Reported measurements

Task: give the experimental result for WOF4.
Answer: melting point 378 K

Task: give the experimental result for Co (β).
Answer: melting point 1766 K

Task: give the experimental result for Tc.
Answer: melting point 2500 K

Q: What melting point has been measured for Pa?
A: 1900 K.

Q: What melting point has been measured for Yb (Im-3m, β, bcc)?
A: 1088 K.

Task: give the experimental result for MoO3 (orthorhombic).
Answer: melting point 1074 K

Q: What melting point has been measured for GdCrO3 (Pnma, orthorhombic, approximate)?
A: 2640 K.

Q: What melting point has been measured for K2SiO3 (orthorhombic)?
A: 1249 K.

Q: What melting point has been measured for Fe?
A: 1805 K.

Task: give the experimental result for Mo.
Answer: melting point 2866 K

Q: What melting point has been measured for MgSiO3 (incongruent)?
A: 1850 K.

Task: give the experimental result for MgO.
Answer: melting point 3061 K

Task: give the experimental result for B2Se3.
Answer: melting point 753 K

Q: What melting point has been measured for Ne (solid)?
A: 24.617 K.

Task: give the experimental result for PH3 (I, triple point, 27.33 mm Hg).
Answer: melting point 139.38 K

Task: give the experimental result for Al22.667O28N4 (approximate; ALON, typical composition x = 1).
Answer: melting point 2420 K